Laboratory data

Experiment gives SiC (ceramic, typical matrix material value) a thermal conductivity of 50 W/(m K).
Experiments find that ZrN (Fm-3m, ceramic, NaCl type) has a thermal conductivity of 13.8 W/(m K).
Experiment gives AlN (ceramic, >99.8% pure, 298 K) a thermal conductivity of 260 W/(m K).
Experiment gives Ti1.031S2 (polycrystal, lattice part, textured polycrystal, along c, 660 K) a thermal conductivity of 1.3 W/(m K).
Experiment gives Ag (293 K) a thermal conductivity of 412 W/(m K).
Experiment gives Al (573 K) a thermal conductivity of 226 W/(m K).
Experiment gives Th (α, 700 K) a thermal conductivity of 56.4 W/(m K).
Experiments find that Ti (commercial purity, 273 to 373 K) has a thermal conductivity of 16.44 W/(m K).
Experiment gives C (amorphous, 1500 K) a thermal conductivity of 3.48 W/(m K).
Experiments find that ReSi1.75 (approximate value, p-type, 298 K) has a thermal conductivity of 6 W/(m K).
Experiments find that In (100 K) has a thermal conductivity of 97.6 W/(m K).
Experiments find that HfB2 (P6/mmm, AlB2 type) has a thermal conductivity of 104 W/(m K).